Reported measurements

CaBr2 by measurement -> cohesive energy 4 eV per atom
TiAl (P4/mmm, L1_0) by measurement -> cohesive energy 4.51 eV per atom